## Zn (film, in cold-sprayed Cu-Zn coating, 450 C air)
Measured results
unit cell: a = 2.665 Å, c = 4.943 Å